Reported measurements

compound, source, superconducting temperature [K]
AuIn2 (cubic), experimental, 0.21
Zn (hexagonal), experimental, 0.88
"Ti0.4Nb0.6 (Im-3m, bcc)", experimental, 9.9
YBa2Cu3O7 (zero resistance), experimental, 92
"MgB1.8O0.2 (P6/mmm, polycrystal, AlB2 type, bulk with 1.9% MgO impurity)", experimental, 39
"Nb3Ge (film, A-15, saturated value after heavy 2 MeV 4He irradiation damage)", experimental, 3.5
"YBa2Cu3O6.95 (bulk, self-flux grown)", experimental, 92
La (one of two values listed), experimental, 4.9